Measured properties

compound, source, elastic constant C13 [GPa]
"Si (sample axes, axes 1 and 2 not cube axes)", experimental, 67.4
"H2O (ice I, 257 K)", experimental, 5.9
"AlN (P63mc, film, wurtzite, c-axis oriented, dc magnetron sputtered on Si3N4/Si(100))", experimental, 123
"U (alpha, 293 K)", experimental, 21.76
"Co2SiO4 (olivine, 298 K)", experimental, 105
"ZnO (P63mc, wurtzite, 298 K)", experimental, 106.1
ZnS (hexagonal), experimental, 46
"H2O (ice, 200 K)", experimental, 6.5
"ZnO (P63mc, wurtzite)", experimental, 106
Li2B4O7, experimental, 33.5
"MnF2 (P42/mnm, rutile, 300 K)", experimental, 70.7
"Ru (P63/mmc, hcp, 298 K)", experimental, 168.2
"In (bct, 371 K)", experimental, 40.4
MgSiO3 (enstatite (orthorhombic)), experimental, 54
LiGaO2, experimental, 28
"ZnO (hexagonal, constant E, 298 K)", experimental, 105.1